Experimental results

Measurements on Fe0.924Mn0.076 (polycrystal, bcc, Fe with 1 Mn nearest neighbour, for Fe, 298 K) yield a hyperfine field of 31.4 T.
Measurements on FeGe (P6/mmm, hexagonal B35, for Fe, 298 K) yield a hyperfine field of 11.9 T.